Measurements on CaSiO3 (wollastonite, 293 K) yield a static permittivity of 6.17.
Measurements on GaAs (F-43m, zincblende, at 70 GHz, 100 K) yield a static permittivity of 12.79.
Measurements on CuGaSe2 (I-42d, chalcopyrite, directional average (2 perpendicular + parallel)/3, 300 K) yield a static permittivity of 11.
Measurements on MgAl2O4 (spinel, at 1 MHz, 298 K) yield a static permittivity of 8.
By experiment, one obtains for Ba4.5Nd8.5Bi0.5Ti18O54 (ceramic, at 3 GHz, randomly oriented grains) a static permittivity of 93.4.
By experiment, one obtains for InP (F-43m, zincblende, from oscillator fit) a static permittivity of 12.61.
By experiment, one obtains for KAlSi3O8 (microcline, 298 K) a static permittivity of 5.48.
Measurements on Pb5Ge3O11 yield a static permittivity of 30.
By experiment, one obtains for Al6Si2O13 (ceramic, mullite, at 1 MHz) a static permittivity of 6.
By experiment, one obtains for I2 (Cmce, orthorhombic, 296 K) a static permittivity of 10.3.
Measurements on CaTi0.7Al0.15Ta0.15O3 (ceramic, at 8 GHz) yield a static permittivity of 65.4.
Measurements on KCN (Fm-3m, cubic, at 2 MHz) yield a static permittivity of 6.2.
By experiment, one obtains for CdTe (300 K) a static permittivity of 9.4.
Measurements on PbFe0.5Nb0.5O3 (ceramic, poled ceramic, constant stress, along poling axis, along c) yield a static permittivity of 2740.
Measurements on ZnS (F-43m, sphalerite, free (constant stress)) yield a static permittivity of 8.37.
By experiment, one obtains for ZnO (film, constant stress) a static permittivity of 8.
Measurements on HgI2 (α, tetragonal, along c) yield a static permittivity of 8.5.
By experiment, one obtains for Al2O3 (R-3c, ceramic, α (corundum), at 1 kHz, 99.9% alumina, grain size 1-6 um, 298 K) a static permittivity of 9.9.
Measurements on Sr5Nb4O15 (ceramic, at microwave frequencies) yield a static permittivity of 40.
Measurements on BeCO3 (at 200 kHz, 291 K) yield a static permittivity of 9.7.
By experiment, one obtains for SiO2 (tridymite) a static permittivity of 3.8.
By experiment, one obtains for Ba0.75Sr0.25TiO3 (film, 60 nm film, rf sputtered, Pt electrodes) a static permittivity of 400.
Measurements on CuCl (microwave) yield a static permittivity of 8.
Measurements on InSb (lattice contribution) yield a static permittivity of 16.8.